Measured properties

## Zn0.81Mn0.19Se (acceptor, Ni2+ to Ni+ optical ionization, for Ni, 5 K)
Measured results
defect level above the valence band: 1.794 eV